| Compound | Eg (eV) |
|---|---|
| Rb₄GeP₄S₁₂ | 3.0 |
| copper antimony disulfide | 1.5 |
| FePS | 0.25 |
| CuV₂S₄ | 0 |